Measured properties

composition & method & superconducting temperature [K] \\
\hline
C8KH0.19 (HOPG-derived, inhomogeneous hydrogen concentration) & experiment & 0.2 \\